Laboratory data

Researchers measured RbCl (298 K) and found that its volume thermal expansion coefficient is 99 10⁻⁶/K.
When NaF (Fm-3m, NaCl structure) is measured, the volume thermal expansion coefficient is 94 10⁻⁶/K.
When Al2SiO5 (sillimanite, 293 K) is measured, the volume thermal expansion coefficient is 10 10⁻⁶/K.
Researchers measured MgSiO3 (clinoenstatite, 673 K) and found that its volume thermal expansion coefficient is 29 10⁻⁶/K.
Researchers measured Mn2SiO4 (Pnma, olivine, 298 K) and found that its volume thermal expansion coefficient is 22.6 10⁻⁶/K.
When Y3Fe5O12 (Ia-3d, garnet, cubic, 293 K) is measured, the volume thermal expansion coefficient is 24.4 10⁻⁶/K.
When Pt is measured, the volume thermal expansion coefficient is 25.2 10⁻⁶/K.
Researchers measured FeO(OH) (goethite, 298 K) and found that its volume thermal expansion coefficient is 43.5 10⁻⁶/K.